Measurements on KB5O8(H2O)4 (santite, orthorhombic) yield a density of 1.8 g/cm³.
Measurements on Cu (given as relative density) yield a density of 8.9 g/cm³.
By experiment, one obtains for P (black, crystal or theoretical maximum density) a density of 2.7 g/cm³.
By experiment, one obtains for Pb5Sn3Sb2S14 (franckeite, given as specific gravity) a density of 5.9 g/cm³.
Measurements on Pd3Si (Pnma, Fe3C type) yield a density of 10 g/cm³.
Measurements on NH4HS (printed as specific gravity) yield a density of 1.2 g/cm³.
By experiment, one obtains for Cu (native mineral, specific gravity) a density of 8.9 g/cm³.
Measurements on CaB2O4 (calciborite) yield a density of 2.9 g/cm³.
Measurements on Nd2S3 (orthorhombic, 298 K) yield a density of 5.5 g/cm³.
Measurements on Be2SiO4 (phenacite) yield a density of 3 g/cm³.
By experiment, one obtains for Na64Al64Si128O384(H2O)256 (Fd-3m, faujasite) a density of 1.9 g/cm³.
Measurements on Gd2SiO5 (scintillator crystal) yield a density of 6.7 g/cm³.